Measured properties

Experiment gives CrB2 (hexagonal, 298 K) a thermal conductivity of 31.8 W/(m K).
Experiment gives Ti (solid at the melting point, 1941 K) a thermal conductivity of 31 W/(m K).
Experiment gives TiO2 (ceramic, sintered, 1273 K) a thermal conductivity of 3.3 W/(m K).
Experiments find that Bi4Ti3O12 (573 K) has a thermal conductivity of 0.9 W/(m K).
Experiments find that Cu0.581Ni0.419 (373 K) has a thermal conductivity of 22.5 W/(m K).
Experiments find that Ba0.06Yb0.09Co3.95Fe0.05Sb12 (Im-3, 3.6e+20 carriers per cm³, filled skutterudite, total, n-type, 298 K) has a thermal conductivity of 3.16 W/(m K).
Experiment gives SiC (ceramic, approximate, hot-pressed, 298 K) a thermal conductivity of 105 W/(m K).
Experiments find that Al6Si2O13 (ceramic, mullite, 298 K) has a thermal conductivity of 5 W/(m K).
Experiment gives Ge (isotopically mixed 43% 70Ge and 48% 76Ge, undoped, peak value, 15.4 K) a thermal conductivity of 750 W/(m K).
Experiment gives (NaSi)0.18(CaAl)0.82AlSi2O8 (anorthite, 298 K) a thermal conductivity of 1.75 W/(m K).
Experiment gives Ni (average over an unstated temperature range, not a room-temperature value) a thermal conductivity of 118.52 W/(m K).
Experiment gives Si (600 K) a thermal conductivity of 62 W/(m K).
Experiments find that NaF (Fm-3m, 500 K) has a thermal conductivity of 8 W/(m K).
Experiments find that AgInSe2 (298 K) has a thermal conductivity of 0.99 W/(m K).
Experiments find that Cd has a thermal conductivity of 87.9 W/(m K).
Experiments find that UO2 (ceramic, sintered, 1273 K) has a thermal conductivity of 2.9 W/(m K).
Experiments find that H2O (ice, 273 K) has a thermal conductivity of 2.215 W/(m K).
Experiments find that Se (in the basal plane, 300 K) has a thermal conductivity of 1.3 W/(m K).
Experiment gives Yb0.05Y0.95AlO3 (along a, 150 K) a thermal conductivity of 13.5 W/(m K).
Experiment gives Ce (fcc, 293 K) a thermal conductivity of 11 W/(m K).
Experiment gives Mn (α, 300 K) a thermal conductivity of 7.82 W/(m K).
Experiments find that ThO2 (230 K) has a thermal conductivity of 20 W/(m K).
Experiments find that TaB2 (hexagonal, 293 K) has a thermal conductivity of 10.89 W/(m K).
Experiments find that Cu (commercially pure wrought copper, C10100-C10300, 293 K) has a thermal conductivity of 391.1 W/(m K).